Laboratory data

CuSeO4(H2O)5 (Cu chain sublattice orders, other Cu ions paramagnetic) by measurement -> magnetic order antiferromagnetic
Fe3Se4 by measurement -> magnetic order ferrimagnetic
Dy2NiGe3 (P6/mmm, polycrystal, AlB2-derived hexagonal) by measurement -> magnetic order antiferromagnetic
Fe2O3 (α, below Morin transition at -13 C; weakly ferromagnetic above) by measurement -> magnetic order antiferromagnetic
YVO3 (distorted perovskite, G-type V order, weak ferromagnetic component) by measurement -> magnetic order antiferromagnetic
CeCu5Au (ordering vector (0.59 0 0)) by measurement -> magnetic order antiferromagnetic
BiFeO3 (G-type, weak ferromagnetism from spin canting) by measurement -> magnetic order antiferromagnetic
MnBi (P63/mmc, NiAs type, low-temperature phase) by measurement -> magnetic order ferromagnetic
NdFe4B4 by measurement -> magnetic order ferromagnetic
Fe1.3Sn (P63/mmc, NiAs type (B8)) by measurement -> magnetic order ferromagnetic
Mn0.32Pd0.68 (I4/mmm, powder, MnPd3-type long-period superlattice) by measurement -> magnetic order antiferromagnetic
TbGa2 (P6/mmm, AlB2 type) by measurement -> magnetic order antiferromagnetic
Fe3O4 (low-temperature monoclinic) by measurement -> magnetic order ferrimagnetic
MnSe (face-centered cubic) by measurement -> magnetic order antiferromagnetic
Er0.5Tb0.5 (polycrystal, planar ferromagnet) by measurement -> magnetic order ferromagnetic
SmFeO3 (orthorhombic distorted perovskite, Fe spins slightly canted, weak ferromagnetism) by measurement -> magnetic order antiferromagnetic
LuMnO3 by measurement -> magnetic order antiferromagnetic
NdCu4Ag (F-43m, polycrystal, AuBe5 type) by measurement -> magnetic order antiferromagnetic
DyRu2Ge2 by measurement -> magnetic order antiferromagnetic
FeO (fcc Fe lattice) by measurement -> magnetic order antiferromagnetic
Pr0.5Ca0.5MnO3 (perovskite, charge-ordered, low temperature) by measurement -> magnetic order antiferromagnetic
Fe0.40Ni0.40B0.20 (amorphous) by measurement -> magnetic order ferromagnetic
Ga0.98Mn0.02As (film) by measurement -> magnetic order ferromagnetic
Mn2Sn (P63/mmc, Ni2In (B8_2) type, phase usually Mn-deficient) by measurement -> magnetic order ferrimagnetic